formula & method & magnetic order \\
\hline
TbCo2Ge2 & experiment & antiferromagnetic \\
Rh2FeSn & experiment & ferromagnetic \\
MnS (Fm-3m, NaCl type, fcc type 2) & experiment & antiferromagnetic \\
HoFeO3 (orthorhombic distorted perovskite, Fe spins slightly canted, weak ferromagnetism) & experiment & antiferromagnetic \\
SeCuO3 (orthorhombically distorted perovskite) & experiment & ferromagnetic \\
NpS (Fm-3m) & experiment & antiferromagnetic \\
CrAs (MnP type, double-helical spin structure) & experiment & antiferromagnetic \\
UCu2Ge2 (I4/mmm, ThCr2Si2 type, ferromagnetic between 25 and 100 K) & experiment & antiferromagnetic \\